{"formula": "As2Se3 (P21/c)", "source": "experimental", "band gap [eV]": 1.85}